composition & method & unit cell \\
\hline
Ta (polycrystal, 298 K) & experiment & a = 3.296 Å \\
BN (P-6m2, α-BN, graphite type) & experiment & a = 2.504 Å, c = 6.674 Å \\
Pd3SbTe4 (borovskite, natural mineral, minor Bi and Pt) & experiment & a = 5.794 Å \\
LiMn2O4 (Fd-3m, powder, spinel) & experiment & a = 8.247 Å \\
Pr3Fe27.5Ti1.5 (Nd3(Fe,Ti)29 type) & experiment & a = 10.64 Å, b = 8.63 Å, c = 9.76 Å \\
NbB (CrB type) & experiment & b = 8.713 Å \\
Ca3Nb1.6875Ga3.1875O12 (Ia-3d, garnet) & experiment & a = 12.51 Å \\
Ni3Al (Pm-3m, L12, no ternary addition) & experiment & a = 3.56 Å \\
FeOOH (I4/m, akaganeite, β) & experiment & a = 10.48 Å, c = 3.023 Å \\
Mg4Zn7 (β'1, monoclinic, precipitate in Mg alloy, unique axis c) & experiment & a = 26 Å, b = 14.3 Å, c = 5.2 Å \\
La0.67Ba0.33Mn0.98Ni0.02O3 (ceramic, orthorhombic perovskite) & experiment & a = 5.51 Å, b = 7.814 Å, c = 5.545 Å \\
Ti5Ga3 (I4/mcm, D8_m (W5Si3 type)) & experiment & a = 10.218 Å \\
Nb5Si3 (I4/mcm, α, tetragonal) & experiment & a = 6.557 Å, c = 11.86 Å \\
KSe(SCN)3(H2O)0.5 & experiment & a = 8.775 Å, b = 15.067 Å, c = 8.956 Å \\
C (graphite 3R) & experiment & a = 2.456 Å, c = 10.044 Å \\
Na6Pb4(SO4)6Cl2 (P-6, apatite) & experiment & a = 9.815 Å, c = 7.105 Å \\
Cr23C6 (complex cubic, 298 K) & experiment & a = 10.65 Å \\
TlEr3C (Pm-3m, cubic antiperovskite) & experiment & a = 4.83 Å \\
RhTe2 (Pa-3, C2, low temperature form) & experiment & a = 6.441 Å \\
K3Tb(SO4)3 (powder, structure type 2, monoclinic) & experiment & a = 9.267 Å, b = 14.79 Å, c = 9.02 Å \\
Ca(Co0.5Os0.5)O3 (perovskite type, orthorhombic) & experiment & a = 5.47 Å, b = 7.7 Å, c = 5.59 Å \\
B10H16 (1,2'-bis(pentaborane)) & experiment & a = 11.02 Å, b = 5.87 Å, c = 14.988 Å \\
XeF4 (monoclinic) & experiment & a = 5.05 Å \\
Cr (Im-3m, α, bcc (A2)) & experiment & a = 2.873 Å \\
Pb1.12VS3.12 (monoclinic) & experiment & a = 5.728 Å \\
CaB6 (Pm-3m, cubic) & experiment & a = 4.145 Å \\
Sr3Al2P4 (monoclinic) & experiment & a = 13.146 Å, b = 10.176 Å, c = 6.657 Å \\
KNO3 (R-3m, I, 424 K) & experiment & a = 5.425 Å, c = 9.836 Å \\
TlClO4 (H0_5 type, 553 K) & experiment & a = 7.67 Å \\
FePS (arsenopyrite type, 298 K) & experiment & a = 5.617 Å \\
YBa2Cu3O6.95 (orthorhombic) & experiment & a = 3.814 Å, b = 3.885 Å, c = 11.66 Å \\
Y3Ni6Al2 (Ce3Ni6Si2 type) & experiment & a = 8.94 Å \\